- LiBr (from cubic elastic compliances, -s12/s11, along [100]): Poisson's ratio (measured) 0.33
- Th (fcc, load along [110], transverse strain along [1-10]; from measured elastic constants, along [110], 300 K): Poisson's ratio (measured) -0.223
- SiO2 (α-cristobalite, average over directions): Poisson's ratio (measured) -0.16
- W (-S12/S11 from single-crystal elastic constants, along [100], 298 K): Poisson's ratio (measured) 0.28
- Al2O3 (ceramic, 99% Al2O3): Poisson's ratio (measured) 0.22
- In (tetragonal): Poisson's ratio (measured) 0.4498
- CdS (polycrystal, hexagonal, isotropic average from single-crystal data, 293 K): Poisson's ratio (measured) 0.38
- Cu3Sn (298 K): Poisson's ratio (measured) 0.299
- MgO (Fm-3m, rock salt, single crystal): Poisson's ratio (measured) 0.18
- MgSiO3 (perovskite): Poisson's ratio (measured) 0.2
- Si3N4 (hexagonal): Poisson's ratio (measured) 0.25
- Si3N4 (ceramic, commercial roll ceramic, FCT FSN 10, 298 K): Poisson's ratio (measured) 0.28